Reported measurements

[measured] Li (1s, relative to Fermi level, for Li): core-level binding energy = 54.9 eV
[measured] MoO3 (film, orthorhombic, O 1s, C 1s at 284.95 eV, unetched surface, for O): core-level binding energy = 530.84 eV